| formula | work function [eV], measured |
|---|---|
| LaB6 (effective Richardson value) | 2.7 |
| Mo0.35Rh0.65 (P63/mmc, (11-24) face, ε (hcp)) | 4.3 |